Values from experiment

## MnO(OH) (P21/c, manganite, visible light)
Experimental results
reflectance: 15 %

## Ag (film, at 1060 nm, typical mirror coating on glass)
Experimental results
reflectance: 98.9 %

## Pb5Sb4S11 (at 540 nm, boulangerite, maximum)
Experimental results
reflectance: 40 %

## PdSbSe (P213, at 546 nm, milotaite, synthetic)
Experimental results
reflectance: 47.1 %

## Cu2FeSnS4 (I-42m, at 580 nm, stannite, R2, higher of two polarised values, natural mineral)
Experimental results
reflectance: 29.4 %

## CuSe (klockmannite, green light, polished section, along c)
Experimental results
reflectance: 30.5 %

## Ir (at 1000 nm, specular)
Experimental results
reflectance: 78 %

## Rh (at 10600 nm)
Experimental results
reflectance: 98 %

## CuFeS2 (I-42d, at 400 nm, chalcopyrite, R1, lower of two polarisations)
Experimental results
reflectance: 12.6 %

## NiTe2 (at 470 nm, melonite, in the basal plane)
Experimental results
reflectance: 56.3 %

## NiAsS (at 580 nm, gersdorffite, natural mineral, polished section)
Experimental results
reflectance: 45.3 %

## Au (at 546 nm, polished mineral surface, in air)
Experimental results
reflectance: 78 %

## Ag0.75Al0.25 (film, at 255 nm, β, 298 K)
Experimental results
reflectance: 41.9 %

## CdTe (at 400 nm)
Experimental results
reflectance: 34 %

## Al (film, at 1500 nm, freshly evaporated mirror coating)
Experimental results
reflectance: 97.4 %

## NiAs (at 370 nm, nickeline, unpolarised light, mean of many measurements, polished natural mineral)
Experimental results
reflectance: 43.7 %

## Au (at 187.8 nm, electropolished)
Experimental results
reflectance: 17.7 %

## Ag (at 400 nm, polished, near-normal incidence)
Experimental results
reflectance: 87.5 %

## PbSe (Fm-3m, at 400 nm, clausthalite)
Experimental results
reflectance: 62 %

## GaP (at 826.6 nm)
Experimental results
reflectance: 27.2 %

## Rh (film, at 1000 nm, evaporated)
Experimental results
reflectance: 85 %